Values from experiment

Be2(PO4)(OH)(H2O)4 (moraesite) was studied experimentally, and its density equals 1.8 g/cm³.
Si3N4 was studied experimentally, and its density equals 3.2 g/cm³.
Sr6Ta2O11 was studied experimentally, and its density equals 5.9 g/cm³.
As measured, Th (α, 293 K) is found to have a density of 12 g/cm³.
As measured, HgO (orthorhombic) is found to have a density of 11 g/cm³.
As measured, MgHPO4(H2O)3 is found to have a density of 2.1 g/cm³.
As measured, Al2(AsO4)(OH)3(H2O)3 (bulachite, measured specific gravity) is found to have a density of 2.6 g/cm³.
As measured, CoSO4(H2O) (given as specific gravity) is found to have a density of 3.1 g/cm³.
As measured, TiRh3 is found to have a density of 11 g/cm³.
Ag3AuTe2 (I4132, petzite, cubic, 298 K) was studied experimentally, and its density equals 9.2 g/cm³.
Ca2SiO4 (I, monoclinic, 298 K) was studied experimentally, and its density equals 3.3 g/cm³.
As measured, CaF2 (Fm-3m, fluorite) is found to have a density of 3.1 g/cm³.
As measured, Ni3Se4 (Fd-3m, trüstedtite) is found to have a density of 6.7 g/cm³.
As measured, Na6Si16Al2(BeOH)2O39(H2O)1.5 (leifite) is found to have a density of 2.6 g/cm³.
As measured, SrCl2(H2O)6 (P-3) is found to have a density of 1.9 g/cm³.
As measured, Sn (grey, 293 K) is found to have a density of 5.8 g/cm³.